Laboratory data

- Al2SiO5 (P-1, kyanite, 298 K): standard entropy (experimental) 82.3 J/(mol K)
- ThMg2 (298 K): standard entropy (experimental) 92.5 J/(mol K)
- NiO (298 K): standard entropy (experimental) 38.07 J/(mol K)
- Mo (298 K): standard entropy (experimental) 28.77 J/(mol K)
- Nb (Im-3m, bcc, 298 K): standard entropy (experimental) 36.27 J/(mol K)
- Sn (grey, 298 K): standard entropy (experimental) 44.1 J/(mol K)
- W (298 K): standard entropy (experimental) 33 J/(mol K)
- ZrN: standard entropy (experimental) 38.62 J/(mol K)
- CaSO4 (α, 298 K): standard entropy (experimental) 108 J/(mol K)
- AgCN (298 K): standard entropy (experimental) 107.19 J/(mol K)
- CuBiTe2 (298 K): standard entropy (experimental) 200 J/(mol K)
- Zn (298.15 K): standard entropy (experimental) 41.717 J/(mol K)